Laboratory data

compound & method & density [g/cm³] \\
\hline
CuSiF6(H2O)4 (monoclinic) & experiment & 2.56 \\